Task: give the experimental result for ZnO (film, sprayed, undoped or lightly Eu-doped).
Answer: optical gap 3.2 eV

Task: give the experimental result for ZnTe (film, approximate; annealed electrodeposited Te/Zn layers, strong scattering, optical transmission).
Answer: optical gap 2.1 eV

Q: What optical gap has been measured for Cu2FeSnS4 (I-42m, film, stannite, approximate value, Fe-deficient film with minor secondary phases, UV-Vis Tauc plot)?
A: 1.5 eV.

Task: give the experimental result for LiCuS (film, indirect transition assumed, sputtered film, optical transmission and reflection).
Answer: optical gap 2.0 eV

Task: give the experimental result for SnS (Pnma, film, herzenbergite, direct Tauc plot, Sn/S ratio 1.03, made at 400 C, optical absorption).
Answer: optical gap 1.3 eV

Task: give the experimental result for WO3 (bulk).
Answer: optical gap 2.6 eV

Q: What optical gap has been measured for TlBr (indirect 1s exciton energy (zero-phonon), below the band gap by the exciton binding energy, wavelength-modulated absorption, 4.2 K)?
A: 2.6 eV.

Q: What optical gap has been measured for TmTe (Fm-3m, from absorption)?
A: 0.2 eV.